Reported measurements

Task: give the experimental result for Tb (P63/mmc, hcp, helical to ferromagnetic).
Answer: Curie temperature 220 K

Task: give the experimental result for Ni0.94W0.06 (polycrystal).
Answer: Curie temperature 250 K

Task: give the experimental result for FeSi0.5Ge0.5 (polycrystal, approximate).
Answer: Curie temperature 50 K

Q: What Curie temperature has been measured for Fe1.77Ge (hexagonal)?
A: 500 K.

Task: give the experimental result for Ba2NiReO6 (Fm-3m).
Answer: Curie temperature 18 K

Q: What Curie temperature has been measured for CoS2?
A: 124 K.

Q: What Curie temperature has been measured for NdFe12B6 (R-3m, rhombohedral)?
A: 230 K.

Task: give the experimental result for HoMo6S8 (Chevrel phase, helical magnetic structure sets in at 1.2 K).
Answer: Curie temperature 0.7 K

Task: give the experimental result for Pb2FeReO6 (I4/m, tetragonal double perovskite).
Answer: Curie temperature 420 K

Q: What Curie temperature has been measured for Ba2FeReO6 (Fm-3m)?
A: 334 K.

Q: What Curie temperature has been measured for CoRhFeO4 (Fd-3m, spinel)?
A: 355 K.

Task: give the experimental result for HgCr2Se4 (spinel).
Answer: Curie temperature 106 K

Q: What Curie temperature has been measured for Fe82B18 (amorphous, stress relieved at 620 K)?
A: 590 K.

Task: give the experimental result for Ce2Fe12Co2B.
Answer: Curie temperature 539 K

Task: give the experimental result for CaCu3Fe4O12.
Answer: Curie temperature 210 K

Task: give the experimental result for Ni76Al24.
Answer: Curie temperature 71.5 K

Task: give the experimental result for Cu0.8Co0.2Fe2O4.
Answer: Curie temperature 738 K

Q: What Curie temperature has been measured for GdNi2 (F-43m, polycrystal, C15 Laves superstructure)?
A: 78 K.

Task: give the experimental result for Fe3Sn2 (monoclinic).
Answer: Curie temperature 657 K

Q: What Curie temperature has been measured for Dy (P63/mmc, hcp, transition to helical antiferromagnet)?
A: 86 K.

Q: What Curie temperature has been measured for CuRhMnO4 (spinel)?
A: 35 K.

Task: give the experimental result for Fe0.79Cr0.21 (solid solution).
Answer: Curie temperature 923 K

Q: What Curie temperature has been measured for BaFe12O19 (P63/mmc, M-type hexaferrite (magnetoplumbite))?
A: 741 K.

Task: give the experimental result for SmFeNi4.
Answer: Curie temperature 350 K